Measured properties

As measured, Fe3O3(PO4) (R3m, grattarolaite) is found to have a unit cell of a = 7.99 Å, c = 6.86 Å. Nd (α, hexagonal, 298 K) was studied experimentally, and its unit cell equals a = 3.66 Å, c = 11.8 Å. As measured, Ca10(SiO4)3(SO4)3F2 (fluorellestadite) is found to have a unit cell of a = 9.44 Å, c = 6.94 Å. As measured, AuCd (Pm-3m, β1 (B2), stable above 60-80 °C) is found to have a unit cell of a = 3.32 Å. As measured, Ge8Mn5.33Pd10.66 (orthorhombic) is found to have a unit cell of a = 6.91 Å, b = 3.15 Å, c = 16.5 Å. (Pt(NH3)4)3(Fe(CN)6)2(H2O)9 was studied experimentally, and its unit cell equals a = 15.31 Å, b = 8.54 Å, c = 16.21 Å. DyFe6.4Ga5.6 (I4/mmm, ThMn12 type) was studied experimentally, and its unit cell equals a = 8.59 Å, c = 5.06 Å. BaSnO3 (cubic perovskite) was studied experimentally, and its unit cell equals a = 4.11 Å. As measured, Li0.53B12 (R-3m, powder, Li-doped α-rhombohedral boron) is found to have a unit cell of a = 4.92 Å, c = 12.57 Å. As measured, PrSi2 (GdSi2 type, along a) is found to have a unit cell of a = 4.2 Å. Ni0.8Cu0.2Fe2O4 (Fd-3m, powder, cubic spinel) was studied experimentally, and its unit cell equals a = 8.34 Å. Li2B4O7 (I41cd, 298 K) was studied experimentally, and its unit cell equals a = 9.48 Å, c = 10.29 Å. As measured, CoHf2 (Fe3W3 type) is found to have a unit cell of a = 12.07 Å. As measured, BiFe0.98Mn0.02O3 (film, Pnma, nominal composition, coexisting with R3c phase) is found to have a unit cell of a = 5.6 Å, b = 16.01 Å, c = 11.28 Å. As measured, CdY4S7 (Y5S7 type) is found to have a unit cell of c = 11.46 Å. AgSbTe2 (LiFeO2 structure) was studied experimentally, and its unit cell equals a = 6.08 Å. Na1.5FePO4F (monoclinic) was studied experimentally, and its unit cell equals a = 13.93 Å, b = 5.2 Å, c = 11.51 Å. As measured, AgAl11O17 (P63/mmc, powder, beta-alumina, 298 K) is found to have a unit cell of a = 5.59 Å, c = 22.53 Å. Pd1.99As0.81Bi0.2 (natural mineral; space group Pmcn or P2_1cn) was studied experimentally, and its unit cell equals a = 7.5 Å, b = 18.88 Å, c = 6.84 Å. V2C (α, orthorhombic) was studied experimentally, and its unit cell equals c = 5.03 Å. KAlSi3O8 (orthoclase, unheated natural specimen) was studied experimentally, and its unit cell equals a = 8.56 Å, b = 13 Å, c = 7.19 Å. Al1.8Zr0.1Mg0.1W3O12 (ceramic, orthorhombic, 298 K) was studied experimentally, and its unit cell equals a = 9.13 Å, b = 12.59 Å, c = 9.04 Å. As measured, DyMnO3 (P63cm, hexagonal) is found to have a unit cell of a = 6.18 Å, c = 11.45 Å. As measured, BaSi2O5 (orthorhombic) is found to have a unit cell of a = 4.63 Å.